Measurements on In0.44Sn0.03O0.53 (amorphous, film, at 500 nm, 200 nm film, UV-assisted PLD) yield a refractive index of 2.

Measurements on LiNaZrSi6O15 (at 589 nm, zektzerite) yield a refractive index of 1.584.

Measurements on (CaSO4)2(Na2SO4)3 (at 589 nm, middle principal value) yield a refractive index of 1.495.

Measurements on HgS (at 633 nm, along c) yield a refractive index of 3.232.

By experiment, one obtains for Ni (at 632.8 nm, bulk) a refractive index of 1.89.

By experiment, one obtains for CdSe (at 1400 nm, in the basal plane) a refractive index of 2.4929.

Measurements on CoSi2 (Fm-3m, film, at 1550 nm, fluorite, epitaxial MBE film) yield a refractive index of 0.968.

By experiment, one obtains for LiTaO3 (R3c, at 633 nm, near-stoichiometric, along c) a refractive index of 2.174.

By experiment, one obtains for Pb3AlF9(H2O) (at 589 nm, aravaipaite, middle principal value) a refractive index of 1.69.

Measurements on AgBr (at 656 nm) yield a refractive index of 2.2336.

Measurements on Cs2Ni(SO4)2(H2O)6 (at 656 nm, greatest principal value) yield a refractive index of 1.5137.

Measurements on CaTiSiO5 (titanite, red light, least principal value) yield a refractive index of 1.906.

By experiment, one obtains for S (at 589 nm, native sulfur (biaxial), middle principal value) a refractive index of 2.043.

By experiment, one obtains for Na4Mg2(SO4)4(H2O)5 (at 589 nm, middle principal value) a refractive index of 1.49.

Measurements on ZnSe (film, at 632.8 nm, thermally evaporated) yield a refractive index of 2.47.

By experiment, one obtains for Ca7(SiO4)3F1.4(OH)0.6 (Pnma, at 589 nm, fluorchegemite, least principal value) a refractive index of 1.61.